| formula | Curie temperature [K], experimental |
|---|---|
| Er0.8Pr1.2Co13Mn4 | 592 |
| MnBi (NiIn2 type, quenched high-temperature phase) | 470 |
| Cu2MnIn | 500 |
| Ni (bulk) | 627 |
| Co0.6Ni0.4 | 1173 |
| Ca2FeReO6 | 522 |
| CoCr0.475Ga0.525 (quenched) | 495 |
| Mn0.65Zn0.35Fe2O4 | 400 |
| Ni3Mn (Pm-3m, Cu3Au type, atomically ordered) | 759 |
| La0.7Sr0.3Mn0.95Co0.05O3 | 300 |
| La0.8Sr0.2MnO3 (approximate) | 300 |
| Cu1.9Cr2Te4 (approximate) | 170 |
| PuAsTe (P4/nmm, ZrSiS type) | 125 |
| Fe0.717Al0.283 (16 mass% Al) | 723 |
| Mn1.09Co0.91Ge (second-order transition, in 0.1 T) | 282 |
| NiCr2O4 (I41/amd, tetragonally distorted spinel (hausmannite type)) | 65 |
| Er2Co7B3 | 330 |
| Nd (fcc) | 29 |
| La0.75Pr0.25Co2P2 (ferromagnetic ordering of Co moments; ferrimagnetic at lower temperature) | 167 |
| UBiTe (P4/nmm, ZrSiS type) | 110 |
| Nd5Co21B4 | 570 |
| GdCo4B | 515 |
| Nd1.5Gd0.5Fe16CoN2.9 (R-3m, powder, Th2Zn17 type) | 795 |
| MnSi (P213, B20, bulk, helimagnetic ground state) | 29.5 |
| LiTbF4 (scheelite) | 2.86 |
| HoMo6S8 (Chevrel phase, at reentrant superconducting to normal transition) | 0.6 |
| Sm2Fe17N2.7 | 750 |
| Fe3.2Pd96.8 | 122 |
| CuCr2Te3Br | 282 |
| Fe4GeTe2 (R-3m, 7 layers thick) | 270 |
| HoRh4B4 | 6.8 |
| Co2VAl (Fm-3m, L2_1) | 310 |